Reported measurements

compound, source, Young's modulus [GPa]
"Al2O3 (fiber, 20 um diameter, 296 K)", experimental, 380
AlN (ceramic), experimental, 343
"Al2O3 (high-strength form, tensile strength 2100 kgf/mm2)", experimental, 426
"SiC (whiskers, along fiber axis, 298 K)", experimental, 480
"Al (99.99% pure, soft)", experimental, 71
Mg70Ca10Al20 (amorphous), experimental, 35
Al (99.9+ purity), experimental, 68.9
"SiC (ceramic, mixed 4H and 6H, 1 wt% C added, 0.22 wt% O in powder, mainly 6H)", experimental, 440